Reported measurements

formula, source, diffusion prefactor D0 [cm²/s]
"Fe (bcc, for H)", experimental, 0.001
"Pb (for Pb, 480 to 596 K)", experimental, 1.4
"Ag (dilute, for Au, 923 to 1233 K)", experimental, 0.23
"Pb (2.0 at.% Bi, for Bi, 500 to 560 K)", experimental, 0.0018
"GaSb (for Li, 550 to 930 K)", experimental, 0.12
"Be (for Ag, along c, 929 to 1170 K)", experimental, 0.41
"Nb (polycrystal, for P, 1573 to 2073 K)", experimental, 0.051
"Pb0.8973Tl0.1027 (polycrystal, for Tl, 479 to 596 K)", experimental, 0.36
"Al (for Mo, 898 to 928 K)", experimental, 14
"Y0.24Zr0.88O2.12 (Fm-3m, ceramic, cubic fluorite, sintered at 2200 C, for O)", experimental, 4.07e-05
Cu (for Ag), experimental, 0.63
"V2O5 (film, chemical diffusion coefficient, 200 nm film, mean of parabolic and logarithmic fits, for O)", experimental, 5.6e-11